Experimental results

formula	density (measured) [kg/m³]
NaCl (373 K)	2170
Sb (at STP)	6690
Sn (white β-tin, 293 K)	7290
Al (average over 200-500 C, 473 to 773 K)	2640